Measured properties

formula	optical gap (experimental) [eV]
Te (absorption edge, E parallel to c, optical transmission, along c)	0.37
C0.60H0.40 (amorphous, film, cathode-mounted plasma-deposited a-C:H, optical absorption)	0.7
WS2 (monolayer, neutral A exciton emission peak, on SiO2/Si, photoluminescence, 298 K)	1.97
Nb2O5	3.37
CsH3(SeO3)2 (optical absorption edge, 293 K)	4.77
NiO (Fm-3m, film, rocksalt, direct, Tauc plot)	3.49
NaTaO3 (powder, perovskite, microspheres)	4.0
In2O3 (film, Mo-doped, reactively evaporated film)	3.2
ZnO (film, direct, sol-gel c-axis textured film, Tauc plot)	3.25
ZnTiO3 (powder, rhombohedral, direct Tauc plot, phase assigned within multiphase powder, diffuse reflectance Tauc plot)	3.28
H0.68Ti1.83O4 (powder, undoped layered titanate, approximate value, UV-vis absorption)	3.47
GaN0.03P0.8As0.17 (film, layer on GaP, lattice mismatch 0.08%, optical absorption)	1.85